Values from experiment

compound	diffusion coefficient (lab-measured) [cm²/s]
Ni0.33Co1.33Mn1.33O4 (for O, 973 K)	1.5e-12
Si (interdiffusion, 1e19 B per cm3, for B, 1373 K)	4e-13
Si (approximate value, for As, 1173 K)	1e-16
Si (intrinsic diffusion, for B, 1173 K)	1.5e-15